| composition | Pockels coefficient [pm/V], measured |
|---|---|
| Ba2NaNb5O15 (at 633 nm, r51, unclamped, absolute value) | 90 |